Laboratory data

[measured] AlN (film, at 632.8 nm, as-deposited by reactive sputtering, microcrystalline, contains oxygen impurity): refractive index = 1.98